YGe | lab-measured | microindentation hardness 836 kgf/mm²